| formula | hyperfine field [kOe], experimental |
|---|---|
| Dy(OH)3 (for Dy, 1.7 K) | 5500 |
| Fe3Si (Fe(II) site, for Fe, 298 K) | 195 |
| Fe (Im-3m, bcc, for Fe) | 339 |
| Fe3.2N (ε, one of two Fe subspectra, for Fe) | 298 |
| Gd0.1Pd0.9 (for Gd, 4.2 K) | 100 |
| Fe7S8 (monoclinic pyrrhotite, six-peak spectrum 2, for Fe, 77 K) | 311 |
| FeOOH (α (goethite), for Fe, 298 K) | 367 |
| Fe3O4 (magnetite, site with 33% of the Fe, for Fe) | 498 |
| Y(Mn0.7Fe0.3)12 (I4/mmm, 8f site, for Fe, 78 K) | 58 |
| EuGe (for Eu, 4.2 K) | 231 |
| Fe0.91C0.09 (martensite, Fe next-nearest neighbour to octahedral C, for Fe, 65 K) | 335 |
| LiFeO2 (β (Q_II), tetragonal, for Fe, 6.5 K) | 480 |
| Zr0.5Hf0.5Fe2 (for Fe, 300 K) | 191 |
| Y3Fe5O12 (garnet, tetrahedral site, for Fe, 300 K) | 395 |
| Cr0.5Fe1.5O3 (R-3c, corundum, for Fe, 295 K) | 494 |
| Co2NbSn (Fm-3m, Heusler, for Sn, 4.2 K) | 15 |
| Fe0.7Mn0.3 (γ, fcc, disordered alloy, extrapolated to 0 K, for Fe, 0 K) | 40 |
| Cu3(Fe(CN)6)2(H2O)3 (for Fe, 4.2 K) | 266 |
| Fe (dilute implanted impurity with one nearest-neighbour vacancy (133Xe source), for Cs) | 135 |
| HoIr2 (for Ir, 4.2 K) | 40 |
| PdMnSb (for Sb) | 300 |
| Sm0.5Zr0.5Fe10Si2 (I4/mmm, ThMn12 type, average over Fe sites, nominal composition, for Fe, 298 K) | 233 |
| Fe80B20 (amorphous, average over field distribution, for Fe, 300 K) | 260 |
| Pd2MnSb0.9Sn0.1 (low-field pattern of two-pattern fit, area fraction 0.29, for Sb, 100 K) | 336 |